ZrSiO4 (I41/amd, powder, zircon, natural, annealed 1 h at 1100 C in borate flux) | measured | unit cell a = 6.604 Å, c = 6.006 Å
CuLa3SnS7 (hexagonal) | measured | unit cell c = 6.01 Å
MgBr2 (P-3m1, CdI2 type) | measured | unit cell a = 3.839 Å
NiNb3Se6 (P63/mmc, powder, Co1/4NbSe2 type) | measured | unit cell c = 12.413 Å
YBa2Cu3O6 (tetragonal, after catalytic use at low oxygen pressure, oxygen content estimated from cell) | measured | unit cell c = 11.834 Å
Sr2Dy8(SiO4)6O2 (P63/m, apatite) | measured | unit cell a = 9.42 Å, c = 6.9 Å
Co(ClO3)2(H2O)6 (cubic) | measured | unit cell a = 10.355 Å
SnP2O7 (Pa-3, cubic) | measured | unit cell a = 23.826 Å
NbC0.87 (δ (fcc carbide)) | measured | unit cell a = 4.465 Å
Sb5O7I (6MC1 (zeta)) | measured | unit cell a = 6.77 Å, b = 38.46 Å, c = 13.4 Å
Co4(OH)8CoOCl (green cobalt hydroxybromide type) | measured | unit cell a = 3.08 Å
Cu2ZnSiSe4 (orthorhombic, wurtzite-derived) | measured | unit cell a = 7.823 Å